Measured properties

[measured] LuFe4B (2c site, for Fe, 77 K): hyperfine field = 20 T
[measured] Fe2O3 (for Fe): hyperfine field = 52 T
[measured] RbFeF3 (single sextet, stress-free, for Fe, 35 K): hyperfine field = 24 T
[measured] BaSmCu0.2Fe1.8O5.1 (powder, double perovskite, high-spin Fe3+ component, for Fe, 77 K): hyperfine field = 53 T
[measured] Fe2O3 (hematite, approximate, for Fe): hyperfine field = 52 T
[measured] FeO(OH) (akaganeite (beta), sextet S1, approximate, for Fe, 80 K): hyperfine field = 47 T
[measured] GdFe2 (lowest-frequency of three lines, for Fe, 4.2 K): hyperfine field = 23 T
[measured] Fe (powder, α, residual Fe in Nd-Fe powder milled 12 h, for Fe, 298 K): hyperfine field = 33 T
[measured] FeCl2(H2O)2 (low-temperature saturation value, for Fe): hyperfine field = 25 T
[measured] Y2Fe14B (average over six Fe sites, for Fe, 4.2 K): hyperfine field = 34 T
[measured] YFe2 (Fd-3m, cubic Laves, Fe site with theta = 70.5 deg, for Fe, 0 K): hyperfine field = 21 T
[measured] Fe (dilute Sb-124 impurity implanted in Fe, for Sb): hyperfine field = 23 T
[measured] Y2Fe14B (8j2 site, for Fe, 298 K): hyperfine field = 33 T
[measured] NdFeO3 (Pnma, powder, orthorhombic perovskite, for Fe, 77 K): hyperfine field = 54 T
[measured] (NH4)2FeF5 (β, majority Fe site, 80% area, for Fe, 4.2 K): hyperfine field = 40 T
[measured] Fe3Si (DO3, high-field Fe site, extrapolated to 0 K, for Fe, 0 K): hyperfine field = 32 T
[measured] Fe (at dilute W impurity sites in iron, for W): hyperfine field = 63 T
[measured] Fe3Si (site A, component in multiphase sample, possibly amorphous, for Fe): hyperfine field = 19 T
[measured] Co60Fe35Ni5 (powder, bcc, mean of field distribution, as mechanically alloyed, for Fe): hyperfine field = 34 T
[measured] Fe (α, approximate value, field negative in sign, for Fe): hyperfine field = 33 T
[measured] Fe(OH)3 (bernalite, for Fe, 300 K): hyperfine field = 42 T
[measured] GdCo3FeB (6i2 site, for Fe, 298 K): hyperfine field = 12 T
[measured] Fe2O3 (R-3c, hematite, antiferromagnetic state, for Fe, 4.2 K): hyperfine field = 54 T
[measured] La0.34Ca0.66FeO2.67 (tetrahedral site, for Fe, 295 K): hyperfine field = 43 T
[measured] Fe (dilute impurity in iron host, for Br): hyperfine field = 84 T
[measured] Fe0.7Al0.3 (powder, mean of hyperfine field distribution, mechanically alloyed, for Fe): hyperfine field = 29 T
[measured] NiFe2O4 (inverse spinel, tetrahedral A site, for Fe, 0 K): hyperfine field = 52 T
[measured] Gd3Fe28Cr1 (Fe site type 4, for Fe, 4.2 K): hyperfine field = 31 T
[measured] DyCo2.5Fe1.5B (2c site, for Fe, 85 K): hyperfine field = 19 T
[measured] FeGe (monoclinic, FeI site, for Fe, 0 K): hyperfine field = 20 T
[measured] GdCo2B2C (Gd site, for Gd, 4.2 K): hyperfine field = 46 T
[measured] UO2 (Fm-3m, fluorite, antiferromagnetic state, approximate value, for U, 1.5 K): hyperfine field = 252 T